[experimental] Cu2O (Pn-3m, cuprite, 360 K): thermal conductivity = 4.86 W/(m K)
[experimental] NaCl (grown from melt, 83 K): thermal conductivity = 33.8 W/(m K)
[experimental] BN (P63/mmc, hexagonal, pyrolytic BN, along a, 300 K): thermal conductivity = 63 W/(m K)
[experimental] FeSi (298 K): thermal conductivity = 10 W/(m K)
[experimental] Pb0.98Na0.02Te (lattice part, 923 K): thermal conductivity = 1.38 W/(m K)
[experimental] LiF (273 K): thermal conductivity = 10 W/(m K)
[experimental] SiC (ceramic, 2 wt% BN additive, 2% porosity, 298 K): thermal conductivity = 110 W/(m K)
[experimental] Pb (200 K): thermal conductivity = 35.46 W/(m K)